- LaCoO3 (298 K): heat capacity (lab-measured) 106 J/(mol K)